Measured properties

Experiments find that SrRuO3 (Pnma, orthorhombic perovskite, low-temperature value) has a saturation magnetisation of 0.201 T.

Experiments find that Fe0.739Si0.164Al0.097 (along [100]) has a saturation magnetisation of 1.18 T.

Experiment gives Ni3Mn (293 K) a saturation magnetisation of 0.9 T.

Experiments find that Co (0 K) has a saturation magnetisation of 1.82 T.

Experiments find that Fe (saturation induction, commercial-purity ingot iron) has a saturation magnetisation of 2.16 T.

Experiments find that Co (298 K) has a saturation magnetisation of 1.8 T.

Experiments find that Co0.8Cr0.2 (P63/mmc, film, hcp, sputtered) has a saturation magnetisation of 0.503 T.

Experiment gives BaFe12O19 (film, M-type hexaferrite, thick PLD film on m-plane sapphire) a saturation magnetisation of 0.4 T.